Diarsenic triselenide exhibits a gap of 2.1 eV.

For Rb3Ta2AsS11, Eg = 2.21 eV.